Experimental results

According to lab measurements, KAl2(AlSi3O10)(OH)2 (muscovite, natural mica, perpendicular to cleavage, along c) has a thermal conductivity of 0.67 W/(m K).
According to lab measurements, Cr (100 K) has a thermal conductivity of 160 W/(m K).
According to lab measurements, Ag6In4.4Sb61Te28.6 (film, crystalline phase) has a thermal conductivity of 1.6 W/(m K).
According to lab measurements, KCl (typical value, depends on purity and specimen size, 0.4 K) has a thermal conductivity of 1.6 W/(m K).
In the laboratory, Si (1687 K) shows a thermal conductivity of 22 W/(m K).
In the laboratory, Ru (along c, 600 K) shows a thermal conductivity of 129 W/(m K).
In the laboratory, Mg (polycrystal, 99.97% purity, 298 K) shows a thermal conductivity of 167 W/(m K).
According to lab measurements, SiO2 (amorphous, quartz glass, glass fibre, purity at least 99.9%) has a thermal conductivity of 1.4 W/(m K).
In the laboratory, Mo (>99% purity) shows a thermal conductivity of 142 W/(m K).
In the laboratory, GaP shows a thermal conductivity of 79 W/(m K).
In the laboratory, Cu (natural crystal, undeformed, strongly purity dependent, 20 K) shows a thermal conductivity of 9200 W/(m K).
According to lab measurements, Mg has a thermal conductivity of 163 W/(m K).